Measured properties

When YTiO3 (Pnma, distorted perovskite, GdFeO3-type) is measured, the Curie temperature is 30 K. Researchers measured Fe3B (orthorhombic, crystallized from Fe80B20 glass) and found that its Curie temperature is 820 K. Researchers measured Gd (bulk) and found that its Curie temperature is 292.5 K. When Sr2FeMoO6 (I4/m, tetragonal double perovskite, 11.69% Fe/Mo antisite defects) is measured, the Curie temperature is 412 K. When Sr1.61La0.26Ba0.13FeMoO6 (I4/m, polycrystal, tetragonal double perovskite) is measured, the Curie temperature is 410 K. When Ni0.69Al0.19Fe0.12 (Pm-3m, L1_2, doped with 0.2 at.% B, limiting Fe content of the L1_2 phase) is measured, the Curie temperature is 410 K. When PrCo12B6 (R-3m, SrNi12B6 type) is measured, the Curie temperature is 177 K. Researchers measured (Fe0.72Cr0.28)3Al and found that its Curie temperature is 330 K. When Tb0.4Dy0.6Al2 (in a field of 19 kOe) is measured, the Curie temperature is 94 K. Researchers measured Au4V and found that its Curie temperature is 55 K. Researchers measured Ce0.8Nd0.2Al2 (in 19 kOe field) and found that its Curie temperature is 12 K. When SrFe2Cr10O19 is measured, the Curie temperature is 175 K. When Fe2P is measured, the Curie temperature is 210 K. When YFe9.8V2.2 (I4/mmm, ThMn12 type) is measured, the Curie temperature is 516 K. When Fe1.9Ge0.05Cu1.05O4 (approximate) is measured, the Curie temperature is 719 K. When Cr2Ge2Te6 (R-3) is measured, the Curie temperature is 61 K. When Ho0.2Gd0.8Al2 (in 19 kOe field) is measured, the Curie temperature is 145 K. Researchers measured TbCo4B and found that its Curie temperature is 455 K. Researchers measured Gd (hcp, distilled, dM/dT peak at 0.02 T) and found that its Curie temperature is 292 K. When Ni50Mn27Ga23 (melt-spun ribbon, 6 m/s) is measured, the Curie temperature is 369 K. Researchers measured Eu0.96Gd0.04O (composition approximate) and found that its Curie temperature is 137 K. Researchers measured CoFe2O4 (Fd-3m, spinel, ferrimagnetic ordering, printed as Neel temperature) and found that its Curie temperature is 793 K. Researchers measured NiCr2O4 (spinel) and found that its Curie temperature is 80 K. When BaTi0.9Fe0.1O3 (ceramic, Fe-doped BaTiO3, tetragonal) is measured, the Curie temperature is 770 K. When GdFe8CoTi2 (CeMn6Ni5 type) is measured, the Curie temperature is 330 K. When HoRh4B4 is measured, the Curie temperature is 6 K. Researchers measured Eu4P2S and found that its Curie temperature is 24 K. When PbFe12O19 (hexaferrite) is measured, the Curie temperature is 725 K. Researchers measured La0.75Pb0.25MnO3 and found that its Curie temperature is 315 K. When Fe97.8B2.2 (film, bcc, electroless-plated supersaturated solid solution) is measured, the Curie temperature is 903 K. When GdScGe (I4/mmm, CeScSi type, approximate) is measured, the Curie temperature is 350 K. When NpAsSe (P4/nmm, ZrSiS type) is measured, the Curie temperature is 35 K.